composition	hole mobility (measured) [cm²/(V s)]
GaN (doping 1e16 per cm3, 300 K)	40
SiC (P63mc, 6H, p-type, Al-doped, maximum obtained)	23
FeSi2 (film, β, maximum, MBE-grown film, 60 K)	1900
InAs (majority carrier, lightly doped, 300 K)	450
Ge (Fd-3m, diamond, maximum value, 300 K)	1800
SnS (Pnma, film, orthorhombic)	3.7
HgIn2Te4 (I-42m, p-type, approximate, 298 K)	140
Ga6Sb5Te (2e+17 carriers per cm³, p-type, 300 K)	9.5
Ge2Sb2Te5 (amorphous, trap-limited)	2e-05
Ge (1e+17 carriers per cm³, doping 1e17 cm-3, read from mobility-doping curves)	820
InAs (F-43m, zincblende, intrinsic, 300 K)	200
C (film, diamond, Hall)	2000